Laboratory data

AuCl (298 K) | measured | formation enthalpy -38 kJ/mol
TcO2 (monoclinic) | measured | formation enthalpy -433 kJ/mol
Mg(NO3)2(H2O)6 (P21/c, 298 K) | measured | formation enthalpy -2613.3 kJ/mol
ErI3 (hexagonal) | measured | formation enthalpy -586 kJ/mol
Ca3SiO5 (hatrurite, 298 K) | measured | formation enthalpy -2929 kJ/mol
Ca2Mg5Si8O22(OH)2 (C2/m, tremolite, 298.15 K) | measured | formation enthalpy -12360 kJ/mol
PtS2 | measured | formation enthalpy -120 kJ/mol
WO2.96 (298 K) | measured | formation enthalpy -838.59 kJ/mol
Ag2O (298 K) | measured | formation enthalpy -29.09 kJ/mol
HfCl4 | measured | formation enthalpy -991.6 kJ/mol
KClO4 | measured | formation enthalpy -452 kJ/mol
UOCl2 (298 K) | measured | formation enthalpy -1066.9 kJ/mol
Al2SiO5 (andalusite, 298 K) | measured | formation enthalpy -2591.3 kJ/mol
CuSO4 (anhydrous, 298 K) | measured | formation enthalpy -770.37 kJ/mol
CaF2 (298 K) | measured | formation enthalpy -1215.4 kJ/mol
BaBr2 (orthorhombic) | measured | formation enthalpy -751 kJ/mol